Values from experiment

compound, source, shear modulus [GPa]
"U (polycrystal, α-rolled at 600 C, 298 K)", experimental, 79
Pd, experimental, 40